Laboratory data

By experiment, one obtains for Dy3Al5O12 (Ia-3d, garnet) a density of 6.193 g/cm³.
By experiment, one obtains for NH4MgPO4(H2O)6 (Pmn21, struvite, calculated from lattice constants) a density of 1.706 g/cm³.
By experiment, one obtains for Na3AsO4(H2O)12 (277 K) a density of 1.804 g/cm³.
By experiment, one obtains for BaBr2(H2O)2 (monoclinic) a density of 3.69 g/cm³.
Measurements on YVO4 (I41/amd, zircon, 298 K) yield a density of 4.22 g/cm³.
By experiment, one obtains for PbO a density of 9.13 g/cm³.
By experiment, one obtains for Mo3B2 (tetragonal, theoretical density from lattice) a density of 9.07 g/cm³.
By experiment, one obtains for Sn (body-centred tetragonal) a density of 7.28 g/cm³.
By experiment, one obtains for MnSnTa2O8 (C2/c, wodginite, natural mineral) a density of 7.69 g/cm³.
By experiment, one obtains for CrAs (Pnma, B31 (MnP type)) a density of 6.81 g/cm³.
Measurements on MgAl2(PO4)2(OH)2 (lazulite, calculated from X-ray cell) yield a density of 3.14 g/cm³.
Measurements on YbBr3 (R-3, trigonal) yield a density of 5.117 g/cm³.
Measurements on Mo2B (I4/mcm) yield a density of 9.231 g/cm³.
Measurements on BeAl2O4 (alexandrite, printed as specific gravity) yield a density of 3.7 g/cm³.
Measurements on UO2 (cubic) yield a density of 10.75 g/cm³.
By experiment, one obtains for Cu8SiSe6 (cubic) a density of 6.37 g/cm³.